| compound | linear thermal expansion coefficient [10⁻⁶/K], lab-measured |
|---|---|
| CaSO4(H2O)2 (gypsum, along b, 273 to 373 K) | 41.4 |
| V (273 to 373 K) | 9 |
| Cd (P63/mmc, close-packed hexagonal, 298 K) | 29.8 |
| NH4H2AsO4 (along a, 293 K) | 18.6 |
| Al2O3 (R-3c, α, along a, 298 to 1273 K) | 8.3 |
| Sn | 22.9 |
| H2 (P63/mmc, hcp, parahydrogen, in equilibrium with vapor, along c, 5 K) | 33 |
| PbTiO3 (perovskite, mean linear coefficient, 173 to 873 K) | -5.4 |
| Pu (γ, face-centred orthorhombic, average) | 36 |
| GaAs (cubic, 298 to 573 K) | 5.93 |
| Rh2O3 (along c, 300 K) | 5.25 |
| SnO2 (tetragonal, 298 to 773 K) | 3.37 |
| Ce2C3 (293 to 1373 K) | 10.4 |
| HgI2 (313 K) | 23.87 |
| Ga (α, along a) | 11.5 |
| MgF2 (sellaite, along a, 298 K) | 9.35 |
| Be (polycrystal, unworked, isostatically pressed powder metallurgy metal, 278 to 333 K) | 11.4 |
| Mn (δ, 1500 K) | 41.3 |
| TlCl (293 to 423 K) | 56 |
| Si3N4 (ceramic, recommended mean for general purposes, 293 to 1273 K) | 3 |
| VO2 (P42/mnm, rutile, along c, 653 K) | 22.2 |
| CsI (cubic) | 48.6 |
| Al2SiO4F2 (topaz, along b) | 4.1 |
| Eu2O3 (293 K) | 8.8 |
| Gd2Fe16.5Cr0.5 (P63/mmc, Th2Ni17 type, along c, 294 to 472 K) | -2.79 |
| B (polycrystal, 573 to 1073 K) | 6.4 |
| HfC | 6.66 |
| Mo5Si3 (tetragonal) | 6.7 |
| LiF (16 K) | 0.034 |
| Ni2SiO4 (olivine, along c, 300 K) | 9 |
| AgGaTe2 (I-42d, powder, chalcopyrite, average over axes, 667 K) | 6.01 |
| Cr (173 K) | 5 |